SiC (P63mc, film, 4H, for Fe) | measured | defect level above the valence band 1.5 eV